Values from experiment

| composition | unit cell, lab-measured |
|---|---|
| (NH4)2PbFe(NO2)6 | a = 10.39 Å |
| Pu (Im-3m, ε (bcc), 763 K) | a = 3.63 Å |
| CoAl (cubic) | a = 2.85 Å |
| ZnIn2S4 (polytype XXIVa) | c = 296.16 Å |
| (NH4)2Fe3(SO4)4(OH)3(H2O)3 (clairite) | a = 9.37 Å, b = 9.15 Å, c = 52.61 Å |
| IrAl (Pm-3m, B2) | a = 2.98 Å |
| KGaGe1.37Sn0.63Se6 | a = 7.34 Å, b = 24.06 Å, c = 7.23 Å |
| NdCo12B6 (R-3m, SrNi12B6 type, 298 K) | a = 9.5 Å |
| Ag2MnGeTe4 (tetragonal) | a = 5.79 Å, c = 11.58 Å |
| RbCl (293 K) | a = 6.59 Å |
| Np2O2S (hexagonal) | a = 3.95 Å, c = 6.8 Å |
| NiZr2 (I4/mcm, CuAl2 (C16) type, 298 K) | a = 6.48 Å, c = 5.27 Å |
| EuAuSb (P63/mmc, powder, Ni2In type) | a = 4.67 Å, c = 8.49 Å |
| BaCO3 (witherite, aragonite type) | b = 8.83 Å |
| C3N4 (cubic) | a = 3.88 Å |
| SbTaO4 (orthorhombic Pna2_1) | a = 5.54 Å, b = 4.92 Å, c = 11.82 Å |
| PbCrO4 (crocoite) | a = 7.11 Å, b = 7.41 Å, c = 6.81 Å |
| Fe3Si (Fm-3m, gupeiite) | a = 5.67 Å |
| La2GeS5 (monoclinic) | c = 12.72 Å |
| YbVO4 (tetragonal) | a = 7.03 Å, c = 6.24 Å |
| KTi2B(PO4)4(H2O) (tetragonal) | a = 6.31 Å, c = 16.38 Å |
| ZnO (Fm-3m, rock salt, high-pressure phase, extrapolated to zero pressure, 298 K) | a = 4.27 Å |
| KOH | a = 3.96 Å, b = 4 Å, c = 5.74 Å |
| Pr2O2SO4 (powder, orthorhombic) | a = 4.24 Å |